| compound | Knoop hardness [kgf/mm²], measured |
|---|---|
| InP | 540 |
| TiB2 (ceramic, 1000 g load) | 2700 |
| HfB2 (hexagonal) | 3000 |
| Re (hcp, arc-melted button) | 135 |
| YAlO3 (along b) | 1190 |
| CdSe (P63mc, wurtzite) | 91.8 |
| RbBr (Fm-3m, (100) face, NaCl structure, along [110]) | 7.2 |
| B (β) | 3400 |
| BN (cubic, HK 0.1) | 4700 |
| InSb (F-43m, zincblende, 300 K) | 223 |
| CaF2 (Fm-3m, fluorite) | 200 |
| Al2O3 (1600 K) | 160 |
| SiO2 (quartz, 50 g load, in the basal plane) | 790 |
| SiO2 (amorphous, fused silica, Corning 7940, 200 g load) | 500 |
| Re (hcp, annealed rod) | 270 |
| BeO (298 K) | 1220 |
| TiO2 (tetragonal) | 1075 |
| SiC (ceramic, 0.1 kg load, density 3.13 g/cm3) | 2800 |
| SiC (P63mc, (0001) face, 6H, 100 g load, indenter parallel to (1120)) | 2954 |
| Al2O3 (R-3c, ceramic, corundum, 813 K) | 1300 |
| Li2O (cubic) | 180 |
| MgF2 (Irtran 1) | 576 |
| Ca5(PO4)3F (fluorapatite, 100 g load, melt-grown, 5 wt% CaF2 deficient) | 480 |
| Al2O3 (R-3c, corundum, average over orientations, 200 g load) | 2000 |